According to lab measurements, Fe3P (amorphous, nearest P-P separation, not a bond, for P-P) has a bond length of 3.4 Å.
According to lab measurements, SiO2 (low quartz, mean Si-O distance, uncorrected for thermal motion, for Si-O, 843 K) has a bond length of 1.598 Å.
According to lab measurements, In2Mo6Te6 (P63/m, powder, Tl2Mo6Se6 type, shortest of the Mo-chalcogen distances, for Mo-Te) has a bond length of 2.72 Å.
In the laboratory, TiO2 (P42/mnm, rutile, metal-metal distance along c-axis chain, for Ti-Ti, along c) shows a bond length of 2.96 Å.
According to lab measurements, CaSi2 (I41/amd, CaSi2-II, α-ThSi2 type, longer bonds, 2 per Si; quenched high-pressure phase at ambient pressure, for Si-Si) has a bond length of 2.4 Å.
In the laboratory, Os (close-packed hexagonal, for Os-Os, 298 K) shows a bond length of 2.68 Å.
In the laboratory, PrNiO3 (powder, average over the NiO6 octahedron, for Ni-O) shows a bond length of 1.94 Å.
In the laboratory, La1.4Sr1.6Mn2O7 (polycrystal, apical Mn-O(2), for Mn-O, 298 K) shows a bond length of 2.03 Å.
According to lab measurements, BaS2O3(H2O) (for Ba-O) has a bond length of 2.775 Å.
In the laboratory, K (Im-3m, bcc, for K-K, 298 K) shows a bond length of 4.627 Å.
In the laboratory, Ag3PO4 (for Ag-O) shows a bond length of 2.34 Å.
In the laboratory, (As2O)(SO4)2 (terminal oxygen, average, for S-O) shows a bond length of 1.42 Å.
In the laboratory, U3Si (tetragonal, for U-U) shows a bond length of 3.02 Å.
In the laboratory, SbCl3 (two longer bonds, for Sb-Cl) shows a bond length of 2.368 Å.
In the laboratory, NH4MgPO4(H2O)6 (mean P-O length in phosphate ion, for P-O) shows a bond length of 1.537 Å.
In the laboratory, Mg5(CO3)4(OH)2(H2O)4 (P21/c, hydromagnesite, average around first independent Mg site, for Mg-O) shows a bond length of 2.1 Å.
In the laboratory, BeCl2 (tetrahedral metal coordination, for Be-Cl) shows a bond length of 2.026 Å.
In the laboratory, PrCo2Si2 (I4/mmm, ThCr2Si2 type, for Si-Si) shows a bond length of 2.539 Å.
According to lab measurements, BaSn2S3 (Sn3 site, shortest of three bonds, for Sn-S) has a bond length of 2.55 Å.
In the laboratory, CoGa3 (P-4n2, CoGa3 type, Co-Ga(2), shortest Co-Ga, for Co-Ga) shows a bond length of 2.36 Å.
In the laboratory, Ca(H2AsO4)2 (As to non-hydroxyl O, for As-O) shows a bond length of 1.65 Å.
According to lab measurements, Cs2Pt(CN)4(FHF)0.39 (tetragonal, for Pt-Pt) has a bond length of 2.83 Å.
In the laboratory, UO3 (Pm-3m, ReO3 type, for U-O) shows a bond length of 2.08 Å.
According to lab measurements, Cs2Re3Br11 (shorter metal-metal bond in Re3 cluster, for Re-Re) has a bond length of 2.43 Å.